compound & method & breakdown field [kV/cm] \\
\hline
Al2O3 (ceramic, 99% Al2O3 substrate ceramic) & experiment & 150 \\
Bi0.28Na0.28Ba0.14Sr0.21La0.06Ti0.958Zr0.042O3 (ceramic) & experiment & 210 \\
C (diamond, 298 K) & experiment & 10000 \\
Ba0.7Sr0.3TiO3 (ceramic, spark plasma sintered, 0.3 mol% Mn substituted for Ti) & experiment & 120 \\
Na0.46Bi0.46Ca0.08Ti0.92Hf0.08O3 (ceramic) & experiment & 140 \\
Na0.31Bi0.45Sr0.21Ti0.92Mg0.0533Nb0.0267O3 (ceramic, 0.15 mm thick) & experiment & 470 \\
Al2O3 (R-3c, ceramic, corundum, 60 Hz AC rms, 0.63 cm thick, 99.9% pure, 1-6 um grains) & experiment & 94.5 \\
Na0.5Bi0.5Ti0.99Mn0.01O3 (film, Mn-doped thin film) & experiment & 2310 \\